Reported measurements

Measurements on ZrSiO4 (I41/amd, zircon, 293 to 1273 K) yield a linear thermal expansion coefficient of 4.5 10⁻⁶/K. By experiment, one obtains for Fe (bcc, 200 K) a linear thermal expansion coefficient of 10.1 10⁻⁶/K. By experiment, one obtains for TiC (film, fcc) a linear thermal expansion coefficient of 7.61 10⁻⁶/K. Measurements on LiCl (Fm-3m, NaCl structure, 200 K) yield a linear thermal expansion coefficient of 38.4 10⁻⁶/K. By experiment, one obtains for ZnSe (300 K) a linear thermal expansion coefficient of 7.2 10⁻⁶/K. Measurements on Cr2AlC (211 MAX phase, along c) yield a linear thermal expansion coefficient of 11.7 10⁻⁶/K. By experiment, one obtains for C (graphite, natural graphite, along c, 288 to 1073 K) a linear thermal expansion coefficient of 23.8 10⁻⁶/K. Measurements on Al2O3 (α, in the basal plane, 298 to 573 K) yield a linear thermal expansion coefficient of 7.5 10⁻⁶/K. By experiment, one obtains for KMg2Al5Si4O18 (cordierite, mean over directions, crystallized from glass, 295 to 1073 K) a linear thermal expansion coefficient of 2.06 10⁻⁶/K. By experiment, one obtains for GaAs (300 K) a linear thermal expansion coefficient of 5.98 10⁻⁶/K. By experiment, one obtains for Be (P63/mmc, polycrystal, hcp, approximate, 298 K) a linear thermal expansion coefficient of 10 10⁻⁶/K. By experiment, one obtains for Ni (293 K) a linear thermal expansion coefficient of 12.31 10⁻⁶/K. By experiment, one obtains for Mg2Al4Si5O18 (powder, cordierite, mean linear, relatively pure natural cordierite prefired at 1100 C, 293 to 1073 K) a linear thermal expansion coefficient of 2.3 10⁻⁶/K. By experiment, one obtains for Cu3Al2 (δ) a linear thermal expansion coefficient of 15.1 10⁻⁶/K. By experiment, one obtains for NpN (linear region above magnetic ordering) a linear thermal expansion coefficient of 5.5 10⁻⁶/K. Measurements on Y0.6Si9.3Al2.7O0.9N15.1 (ceramic, α-sialon (α-Si3N4 solid solution), 298 to 1273 K) yield a linear thermal expansion coefficient of 3.7 10⁻⁶/K. Measurements on Al2O3 (R-3c, corundum, along c) yield a linear thermal expansion coefficient of 8 10⁻⁶/K. By experiment, one obtains for ZrN (cubic, 293 to 1273 K) a linear thermal expansion coefficient of 7.2 10⁻⁶/K. By experiment, one obtains for Be (along c, 283 K) a linear thermal expansion coefficient of 8.6 10⁻⁶/K. Measurements on BeO (ceramic, 99.5% purity, 293 to 773 K) yield a linear thermal expansion coefficient of 7.3 10⁻⁶/K. Measurements on Se (polycrystal, 478 K) yield a linear thermal expansion coefficient of 45.2 10⁻⁶/K. By experiment, one obtains for Pb (23 to 293 K) a linear thermal expansion coefficient of 25.1 10⁻⁶/K. Measurements on Yb (fcc, 700 K) yield a linear thermal expansion coefficient of 30.7 10⁻⁶/K. Measurements on U3Si (tetragonal) yield a linear thermal expansion coefficient of 14.8 10⁻⁶/K. By experiment, one obtains for BaTiO3 (tetragonal perovskite, average over axes, 293 K) a linear thermal expansion coefficient of 6.3 10⁻⁶/K. By experiment, one obtains for Al2O3 (sapphire) a linear thermal expansion coefficient of 6.5 10⁻⁶/K. Measurements on Ti (α (hcp), 273 to 373 K) yield a linear thermal expansion coefficient of 8.2 10⁻⁶/K. Measurements on V (273 to 373 K) yield a linear thermal expansion coefficient of 9 10⁻⁶/K. Measurements on Y2(WO4)3 (orthorhombic, along b, 15 to 1073 K) yield a linear thermal expansion coefficient of -2.53 10⁻⁶/K. Measurements on HfC0.80 (298 to 1273 K) yield a linear thermal expansion coefficient of 7.02 10⁻⁶/K. By experiment, one obtains for YAlO3 (Nd-doped, along b) a linear thermal expansion coefficient of 11.7 10⁻⁶/K. Measurements on ThO2 (ceramic, 43 to 560 K) yield a linear thermal expansion coefficient of 8.95 10⁻⁶/K.